ZnSe (polycrystal, at 620 nm, CVD) was studied experimentally, and its refractive index equals 2.6.
Na8Al6Si6O24SO4 (at 589 nm, nosean, approximate, natural mineral) was studied experimentally, and its refractive index equals 1.5.
As measured, NaAl(SO4)2(H2O)12 (at 589 nm, soda alum) is found to have a refractive index of 1.4.
As measured, CaSO4 (at 589 nm, anhydrite, middle principal value) is found to have a refractive index of 1.6.
CuFe4(SO4)6(OH)2(H2O)20 (P-1, at 589 nm, cuprocopiapite, middle principal value) was studied experimentally, and its refractive index equals 1.6.
As measured, CaO (at 589 nm, lime) is found to have a refractive index of 1.8.
As measured, ZnO (film, polycrystalline waveguide film) is found to have a refractive index of 2.
Ca3Fe2(SiO4)3 (Ia-3d, at 589 nm, andradite, single value) was studied experimentally, and its refractive index equals 1.9.
AlN (P63mc, at 1550 nm, wurtzite, in the basal plane) was studied experimentally, and its refractive index equals 2.1.
As measured, CaAl2Si2O8 (at 589 nm, anorthite, low-temperature, middle principal value) is found to have a refractive index of 1.6.
Ca3Al2(SiO4)3 (at 589 nm, garnet, natural grossularite, typical value) was studied experimentally, and its refractive index equals 1.7.
As measured, FeSiO3 (at 589 nm, clinoferrosilite, synthetic, least principal value) is found to have a refractive index of 1.8.
As measured, K2S2O6 (P321, at 589 nm, K1_1 type, in the basal plane) is found to have a refractive index of 1.5.
As measured, PbMoO4 (at 587.56 nm, along c, 292.65 K) is found to have a refractive index of 2.3.
PbTe (at 165.3 nm) was studied experimentally, and its refractive index equals 0.8.
ZnSe (at 10600 nm, CVD, Raytheon Raytran) was studied experimentally, and its refractive index equals 2.4.
As measured, Mg(B3O5)2 (at 589 nm, least principal value) is found to have a refractive index of 1.4.
(KMgClSO4)4(H2O)11 (at 589 nm, kainite, middle principal value) was studied experimentally, and its refractive index equals 1.5.
LaF3 (film, at 193 nm, hexagonal, depends on deposition conditions) was studied experimentally, and its refractive index equals 1.7.
ZrSiO4 (I41/amd, at 589 nm, zircon, high (undamaged) zircon, along c) was studied experimentally, and its refractive index equals 2.
Si3N4 (amorphous, film, at 632.8 nm, RF magnetron sputtered at 100 C) was studied experimentally, and its refractive index equals 2.1.
As measured, Al(OH)3 (P-1, at 589 nm, nordstrandite, greatest principal value) is found to have a refractive index of 1.6.
As measured, K2MnF5(H2O) (P21/m, at 656 nm, least principal value) is found to have a refractive index of 1.4.
As measured, LaF3 (film, at 550 nm, evaporated film, substrate at 300 °C) is found to have a refractive index of 1.6.